[lab-measured] MgO (for Al, 1838 to 2173 K): activation energy of diffusion = 318.2 kJ/mol
[lab-measured] Cr0.236Ni0.764 (polycrystal, for Ni, 1223 to 1473 K): activation energy of diffusion = 293.8 kJ/mol
[lab-measured] Fe (γ, for C): activation energy of diffusion = 138 kJ/mol
[lab-measured] Zr (Im-3m, β (bcc), for H): activation energy of diffusion = 34.8 kJ/mol
[lab-measured] Cu0.98Al0.02 (chemical interdiffusion, for Al, 973 to 1178 K): activation energy of diffusion = 160 kJ/mol
[lab-measured] Zn0.9911Ag0.0089 (for Ag, in the basal plane, 593 to 688 K): activation energy of diffusion = 117.3 kJ/mol
[lab-measured] Fe (austenite (fcc), for C): activation energy of diffusion = 140 kJ/mol
[lab-measured] Fe0.75V0.25 (α, chemical interdiffusion, for V, 1223 to 1523 K): activation energy of diffusion = 221.1 kJ/mol
[lab-measured] Th (polycrystal, β, for V, 1643 to 1933 K): activation energy of diffusion = 129.8 kJ/mol
[lab-measured] Pu0.6Zr0.4 (polycrystal, for Pu, 913 to 1113 K): activation energy of diffusion = 124.1 kJ/mol
[lab-measured] SiO2 (amorphous, vitreous silica, Amersil, for O2, 1123 to 1523 K): activation energy of diffusion = 121 kJ/mol
[lab-measured] FeTiO3 (ilmenite, implanted 4He, for He, 1273 K): activation energy of diffusion = 46.2 kJ/mol
[lab-measured] Fe (γ (fcc), interstitial diffusion, for C): activation energy of diffusion = 147 kJ/mol
[lab-measured] Mg1.8Fe0.2SiO4 (olivine, interdiffusion, cation exchange with basalt, oxygen pressure 1e-9 MPa, for Mn, along c, 1493 to 1623 K): activation energy of diffusion = 218 kJ/mol
[lab-measured] Fe0.894Mn0.106 (for Fe, 1263 to 1513 K): activation energy of diffusion = 275.5 kJ/mol
[lab-measured] C (graphite, for C): activation energy of diffusion = 681 kJ/mol
[lab-measured] K (polycrystal, for Na, 273 to 335 K): activation energy of diffusion = 31.19 kJ/mol
[lab-measured] Ni (fcc, high-temperature part of curved Arrhenius plot, for Ni, 815 to 1193 K): activation energy of diffusion = 357 kJ/mol
[lab-measured] Al (for Si): activation energy of diffusion = 135 kJ/mol
[lab-measured] Re (P63/mmc, hcp, for N): activation energy of diffusion = 154 kJ/mol
[lab-measured] Mg (chemical diffusion, up to solubility limit, for Be, 773 to 873 K): activation energy of diffusion = 157.1 kJ/mol
[lab-measured] Ni (vacancy mechanism, for Cu): activation energy of diffusion = 258 kJ/mol
[lab-measured] NaF (for F): activation energy of diffusion = 298.5 kJ/mol
[lab-measured] Fe (Im-3m, α, non-magnetic (paramagnetic) α-iron, for Cr): activation energy of diffusion = 240 kJ/mol